formula & method & density [g/cm³] \\
\hline
UB12 (cubic, theoretical (X-ray) density) & experiment & 5.85 \\
Sr10(GeO4)3(SO4)3F2 (hexagonal, directly measured density) & experiment & 4.23 \\